{"formula": "Fe0.971Si0.029 (1.5 wt% Si, 273 K)", "source": "experimental", "thermal conductivity [W/(m K)]": 32.2}
{"formula": "Bi (in the basal plane, 150 K)", "source": "experimental", "thermal conductivity [W/(m K)]": 13.6}